In the laboratory, Ti (800 K) shows a thermal conductivity of 19 W/(m K). According to lab measurements, KAl2(AlSi3O10)(OH)2 (muscovite, typical value, natural mica, along normal to layers, 373.2 K) has a thermal conductivity of 0.6 W/(m K). In the laboratory, Sn (373 K) shows a thermal conductivity of 62.8 W/(m K). According to lab measurements, PbTiO3 (330 K) has a thermal conductivity of 3.8 W/(m K).